Task: give the experimental result for CsBi0.5C4 (α, stage 1, in the basal plane).
Answer: plasma energy 2.5 eV

Q: What plasma energy has been measured for TiSi2?
A: 4.2 eV.

Task: give the experimental result for Au.
Answer: plasma energy 9.03 eV

Q: What plasma energy has been measured for La0.7Ca0.3MnO3 (film, unscreened, from Drude fit, 16 K)?
A: 1.6 eV.

Task: give the experimental result for VSi2.
Answer: plasma energy 2.7 eV

Task: give the experimental result for KHgC4 (stage 1, in the basal plane).
Answer: plasma energy 5 eV

Q: What plasma energy has been measured for WSi2 (in the basal plane)?
A: 1.7 eV.

Q: What plasma energy has been measured for V (from infrared Drude fit)?
A: 4.92 eV.

Q: What plasma energy has been measured for Hg2.82AsF6 (Hg content nominal, from crystallography, in the basal plane, 298 K)?
A: 4.8 eV.

Q: What plasma energy has been measured for VSi2?
A: 2.75 eV.

Task: give the experimental result for NbSi2 (along c).
Answer: plasma energy 2.3 eV

Q: What plasma energy has been measured for Fe (from infrared Drude fit)?
A: 3.94 eV.

Q: What plasma energy has been measured for Pd (crystalline)?
A: 6.5 eV.

Task: give the experimental result for LuNi2B2C.
Answer: plasma energy 4 eV

Task: give the experimental result for K(NH3)4.5C36 (stage-2 graphite intercalation compound, ammonia-saturated, prepared in about 9 atm NH3, in the basal plane).
Answer: plasma energy 3.12 eV

Task: give the experimental result for K(NH3)4.38C24 (stage-1 graphite intercalation compound, in the basal plane).
Answer: plasma energy 3.27 eV

Task: give the experimental result for Al.
Answer: plasma energy 15.3 eV

Q: What plasma energy has been measured for TaSi2?
A: 2.6 eV.